Laboratory data

- Cr2As (P-62m, Fe2P type): unit cell (experimental) a = 6.307 Å, c = 3.445 Å
- Fe8N (I4/mmm): unit cell (experimental) a = 5.72 Å, c = 6.292 Å
- Bi12TiO20 (I23): unit cell (experimental) a = 10.188 Å
- CsF (Fm-3m, rock salt): unit cell (experimental) a = 6.05 Å
- Cu2MnSb (Fm-3m, Cu2MnAl type): unit cell (experimental) a = 6.096 Å
- UOS: unit cell (experimental) a = 3.841 Å, c = 6.694 Å
- Ca10B2Si8O29(H2O)12 (oyelite): unit cell (experimental) a = 11.23 Å, b = 7.24 Å, c = 20.42 Å
- NaTaO3 (cubic): unit cell (experimental) a = 3.888 Å